Reported measurements

In the laboratory, Cd (hexagonal) shows an elastic constant C11 of 121 GPa. According to lab measurements, Li (298 K) has an elastic constant C11 of 13 GPa.